Measured properties

## LuCoAl (P63/mmc, MgZn2 type)
Experimental results
unit cell: a = 5.261 Å, c = 8.399 Å

## Mg2TiO4 (Fd-3m, spinel)
Experimental results
unit cell: a = 8.41 Å

## GaN (P63mc, film, wurtzite, compressively strained c-oriented MOCVD film on sapphire)
Experimental results
unit cell: c = 5.188 Å

## CdS (300 K)
Experimental results
unit cell: a = 4.137 Å, c = 6.716 Å

## Se (α-monoclinic)
Experimental results
unit cell: a = 9.05 Å, b = 9.05 Å, c = 11.61 Å

## Nd0.6Ca0.4Ba1.6Sr0.4Cu3O6.06 (polycrystal, tetragonal RE-123 structure)
Experimental results
unit cell: a = 3.882 Å, c = 11.775 Å

## Mn3O4 (I41/amd, hausmannite, cell with Z = 8, 293 K)
Experimental results
unit cell: a = 8.136 Å, c = 9.422 Å

## Dy6Mn23 (Fm-3m, Th6Mn23 type)
Experimental results
unit cell: a = 12.439 Å

## Y (Im-3m, β, bcc, 1751 K)
Experimental results
unit cell: a = 4.1 Å

## Al77.5Co22.5 (decagonal quasicrystal, period along tenfold axis, rounded, along c)
Experimental results
unit cell: c = 16 Å

## ZnAl2S4 (P63mc, wurtzite)
Experimental results
unit cell: a = 3.756 Å, c = 6.13 Å

## CdHg(SCN)4
Experimental results
unit cell: a = 11.48 Å

## MgSc2S4 (Fd-3m, spinel)
Experimental results
unit cell: a = 10.63 Å

## Mn0.88Ti0.07Se (α-MnSe type, solubility-limit composition prepared at 1150 C, cation vacancies)
Experimental results
unit cell: a = 5.456 Å

## AgNbO3 (monoclinic perovskite type)
Experimental results
unit cell: a = 7.888 Å, b = 15.66 Å, c = 7.888 Å

## Cd1.10Mo6S8
Experimental results
unit cell: a = 9.44 Å, c = 10.72 Å

## Sm0.5Ca0.5Mn0.8Co0.2O3 (powder, orthorhombic perovskite, 298 K)
Experimental results
unit cell: a = 5.396 Å, b = 7.571 Å, c = 5.357 Å

## DyMnO3 (orthorhombic, Pnma setting)
Experimental results
unit cell: a = 5.842 Å, b = 7.378 Å, c = 5.28 Å

## K2PbFe(NO2)6
Experimental results
unit cell: a = 10.31 Å

## Ag2HgSnS4 (orthorhombic)
Experimental results
unit cell: b = 7.026 Å

## HfW2O8 (cubic, 299 K)
Experimental results
unit cell: a = 9.13 Å

## TlF (TlF type (B24))
Experimental results
unit cell: a = 5.18 Å, b = 5.5 Å, c = 6.08 Å

## Al11(La0.27Ce0.51Pr0.06Nd0.16)3 (body-centered orthorhombic, precipitate in die-cast Mg alloy)
Experimental results
unit cell: a = 4.5 Å, b = 13.2 Å, c = 9.9 Å

## EuBr3 (PuBr3 type)
Experimental results
unit cell: b = 12.66 Å

## Ni0.68Fe2.32O4 (Fd-3m, polycrystal, spinel, 298 K)
Experimental results
unit cell: a = 8.35 Å

## TbRu3B2 (P6/mmm, hexagonal CeCo3B2 type)
Experimental results
unit cell: c = 3.01 Å

## Li0.88Ti0.03FePO4 (powder, olivine)
Experimental results
unit cell: a = 10.317 Å, b = 6 Å, c = 4.693 Å

## Nd (hexagonal)
Experimental results
unit cell: a = 3.659 Å, c = 11.799 Å

## V4O(OH)2(PO4)3
Experimental results
unit cell: a = 19.528 Å, b = 7.404 Å, c = 7.383 Å

## NaAl3(OH)6(SO4)2 (R-3m, natroalunite)
Experimental results
unit cell: a = 6.99 Å

## Zr3Cu (L1a)
Experimental results
unit cell: a = 4.54 Å, c = 3.72 Å

## Y2Ni10B5 (298 K)
Experimental results
unit cell: a = 17.594 Å, b = 9.017 Å, c = 9.478 Å